Experimental results

formula	linear thermal expansion coefficient (experimental) [10⁻⁶/K]
FePO4 (quartz, mean linear coefficient, 973 to 1473 K)	-5
Zn (polycrystal, hot rolled, across grain, 298 K)	23